Y3Fe5O12 (microwave ferrite substrate) | lab-measured | Young's modulus 200 GPa
Co73Si15B12 (amorphous) | lab-measured | Young's modulus 88 GPa
Fe (α, along [111]) | lab-measured | Young's modulus 290 GPa
Al2O3 (whisker, tensile modulus along whisker axis) | lab-measured | Young's modulus 430 GPa
NaBr (Fm-3m) | lab-measured | Young's modulus 29 GPa
Co (polycrystal, cast, 99.3% Co) | lab-measured | Young's modulus 207 GPa
Ta (bcc, approximate) | lab-measured | Young's modulus 186 GPa
Co74Fe6B20 (amorphous) | lab-measured | Young's modulus 176 GPa
SiC (ceramic) | lab-measured | Young's modulus 369 GPa
Al2O3 (α) | lab-measured | Young's modulus 365 GPa
Al2O3 (ceramic, 99.7% pure, 4.0% porosity, 20 um grains) | lab-measured | Young's modulus 373 GPa
Re (P63/mmc, hcp) | lab-measured | Young's modulus 462 GPa
Au (film, electroplated, 2-3 um thick) | lab-measured | Young's modulus 98 GPa
Co77.5Si12.5B10 (amorphous, metallic glass) | lab-measured | Young's modulus 190 GPa
Pt ((111) face, in-plane modulus of (111) plane, from elastic compliances) | lab-measured | Young's modulus 185 GPa
TaBe12 (polycrystal, pressed, 96.0% dense, 1793 K) | lab-measured | Young's modulus 69 GPa